Values from experiment

NaCl (n=1, hydrogenic series fit, 10 K) | lab-measured | exciton binding energy 0.81 eV
ZnO (P63mc, wurtzite, A exciton, melt-grown) | lab-measured | exciton binding energy 0.0604 eV